- Al2SiO5 (kyanite, triclinic): unit cell (measured) a = 7.1 Å, c = 5.57 Å
- ZrHo2S5 (orthorhombic): unit cell (measured) a = 11.478 Å, b = 7.211 Å, c = 7.715 Å
- LiTl (Pm-3m, CsCl type (B2)): unit cell (measured) a = 3.427 Å
- PdNiAs (majakite): unit cell (measured) a = 6.066 Å, c = 7.2 Å
- HAl(UO2)4(PO4)4(H2O)16 (I4/mmm, sabugalite): unit cell (measured) a = 6.96 Å, c = 19.3 Å
- NaCa2Al5Si5O20(H2O)6 (thomsonite): unit cell (measured) a = 13.07 Å, b = 13.09 Å
- Ba0.4Nd0.6CoO3 (powder, tetragonal, nominal oxygen content): unit cell (measured) a = 7.768 Å, c = 7.53 Å
- SmTaO4 (powder, monoclinic): unit cell (measured) a = 5.444 Å, b = 11.115 Å, c = 5.081 Å
- Nd4Re2O11 (P42/n, powder): unit cell (measured) a = 12.676 Å, c = 5.601 Å
- Bi2Sr2CaCu2O8 (O8+delta): unit cell (measured) a = 5.413 Å, b = 5.411 Å, c = 30.91 Å
- U (powder, α, 188 K): unit cell (measured) a = 2.845 Å, b = 5.864 Å, c = 4.942 Å
- MgAg (Pm-3m, B2): unit cell (measured) a = 3.311 Å